According to lab measurements, NaAlSi3O8 (low albite, x2 parallel to b, x1 perpendicular to b and c) has an elastic constant C45 of -2.4 GPa.

According to lab measurements, FeSO4(H2O)7 (monoclinic, unique axis along z) has an elastic constant C45 of 0.1 GPa.